Experimental results

formula, source, Debye temperature [K]
"Ag42In42Yb16 (icosahedral quasicrystal (Tsai-type), calorimetric)", measured, 208
Tl2Ba2CuO6 (calorimetric), measured, 240
"K (low-temperature limit, calorimetric, 0 K)", measured, 90.6
"Ne (solid, from heat capacity at T near half the Debye temperature, calorimetric)", measured, 60
AlP (300 K), measured, 687
"NbNi2Ga (Fm-3m, Heusler)", measured, 240
"Co (Debye fit near T/theta = 0.3, calorimetric)", measured, 440
"SiO2 (P42/mnm, stishovite, from room-temperature mean sound velocity, elastic)", measured, 1217
Eu (low-temperature limit (0 K)), measured, 118
"ThNi2Al3 (polycrystal, Haucke compound, under 2% second phase, calorimetric)", measured, 566.6
"KBr0.385I0.615 (Fm-3m, rock salt, from room-temperature elastic constants, Hill average, elastic, 300 K)", measured, 142.1
InP (cubic), measured, 302
"GaSb (F-43m, sphalerite, from elastic moduli, at 0 K, elastic, 0 K)", measured, 265.5
"CoO (Fm-3m, rock salt, elastic, 295 K)", measured, 515.5
"WC (per gram-atom basis, average or preferred value, calorimetric)", measured, 621
"CuZn (Pm-3m, β' (CsCl type), from Mössbauer second-order Doppler shift, about 49 at.% Zn)", measured, 252
"Mo0.61C0.39 (η, hexagonal, counted per Mo atom only; nominal composition, calorimetric)", measured, 536
CoSi2 (calorimetric), measured, 520
"Ni (at T about half the Debye temperature, calorimetric)", measured, 440
"IrSb3 (Im-3, skutterudite)", measured, 303
"Mg (P63/mmc, hcp, from specific heat between θ/2 and θ, calorimetric)", measured, 330
"N2 (solid, from heat capacity at 10-20 K, low-temperature modification, calorimetric)", measured, 68
"Y2.7Ce0.3Fe5O12 (Ia-3d, garnet, Mössbauer Debye temperature of tetrahedral 24d Fe site only, for Fe)", measured, 444
"Ag (from specific heat between half and 1.5 times theta, calorimetric)", measured, 220